Band gap
- Rb₂Ag₂GeSe₄: 1.83 eV
- Pb₂Nb₂Se₄O₁₅: 3.15 eV